In the laboratory, Ag3AuTe2 (at 540 nm, petzite) shows a reflectance of 37.1 %.